Measurements on MoSi2 (commercial heating element, 293 K) yield a resistivity of 22 μΩ cm. Measurements on Bi (rhombohedral, along c, 293 K) yield a resistivity of 138 μΩ cm. By experiment, one obtains for In (77 K) a resistivity of 1.8 μΩ cm. Measurements on Cu0.354Au0.646 (293 K) yield a resistivity of 12.91 μΩ cm. By experiment, one obtains for Sb (at standard temperature, along c) a resistivity of 35.6 μΩ cm. By experiment, one obtains for Ta (1703 K) a resistivity of 71 μΩ cm. Measurements on Nb (RRR 213, 295 K) yield a resistivity of 14.33 μΩ cm. Measurements on Mn (film, unstrained thin film, 298 K) yield a resistivity of 160 μΩ cm. By experiment, one obtains for Zr (P63/mmc, hcp, 673 K) a resistivity of 100 μΩ cm. Measurements on NdSe (Fm-3m, NaCl type) yield a resistivity of 60 μΩ cm. Measurements on TiSi2 (C54) yield a resistivity of 15 μΩ cm. By experiment, one obtains for Cu (conductivity, low-frequency average, 298 K) a resistivity of 1.72 μΩ cm. By experiment, one obtains for Cu3As (298 K) a resistivity of 58.8 μΩ cm. Measurements on EuNbO3 (300 K) yield a resistivity of 5000 μΩ cm. Measurements on Ir (temperature-dependent part, residual 0.10 uohm cm subtracted, 1500 K) yield a resistivity of 34.02 μΩ cm. Measurements on Al (conductivity, commercial 99.5% Al conductor grade) yield a resistivity of 2.94 μΩ cm. By experiment, one obtains for Ni0.776Fe0.224 (quenched, nominal 78.5 wt% Ni) a resistivity of 16 μΩ cm. Measurements on Nd (hcp) yield a resistivity of 64.3 μΩ cm. Measurements on Zn (293 K) yield a resistivity of 6.5 μΩ cm. By experiment, one obtains for Cu (annealed (soft) conductor copper, 293 K) a resistivity of 1.7241 μΩ cm. By experiment, one obtains for Pt0.916W0.084 (strain-gauge alloy, 8% W taken as weight percent) a resistivity of 68 μΩ cm. Measurements on Ag0.558Mg0.442 (β, 78 K) yield a resistivity of 3.446 μΩ cm. By experiment, one obtains for Ni (773 K) a resistivity of 36 μΩ cm. Measurements on TiSi2 (film, thin film from cosputtered alloy) yield a resistivity of 25 μΩ cm.